Ag5Te3 (stuetzite, 30 g load, mean of natural mineral grains) by measurement -> Vickers hardness 93 kgf/mm²
SiO2 (500 g load, parallel to optical axis, along c) by measurement -> Vickers hardness 1260 kgf/mm²